Reported measurements

formula, source, cohesive energy [kcal/mol]
Na (heat of sublimation), experimental, 27